{"formula": "Au (approximate typical value)", "source": "experimental", "Young's modulus [GPa]": 80}
{"formula": "Ag (polycrystal, 99.97% purity, 673 K)", "source": "experimental", "Young's modulus [GPa]": 67}